Values from experiment

Experiment gives Zn3Sb2 (298 K) a standard entropy of 256 J/(mol K).

Experiment gives Ca2Al2FeSi3O12(OH) (epidote, derived from phase equilibrium experiments, 298 K) a standard entropy of 328 J/(mol K).

Experiment gives S (monoclinic) a standard entropy of 32 J/(mol K).

Experiments find that AgCl (298 K) has a standard entropy of 95 J/(mol K).

Experiments find that Ca(BO2)2 (Pbcn, 298 K) has a standard entropy of 105 J/(mol K).

Experiments find that Na (298 K) has a standard entropy of 51 J/(mol K).

Experiments find that Ir (298 K) has a standard entropy of 35 J/(mol K).

Experiments find that Ho2O3 (cubic, 298.15 K) has a standard entropy of 158 J/(mol K).

Experiments find that Mn(IO3)2 (298 K) has a standard entropy of 255 J/(mol K).

Experiments find that MgO (Fm-3m, periclase, 298.15 K) has a standard entropy of 27 J/(mol K).

Experiments find that PdBr2 (298 K) has a standard entropy of 125 J/(mol K).

Experiment gives BaI2 (298 K) a standard entropy of 165 J/(mol K).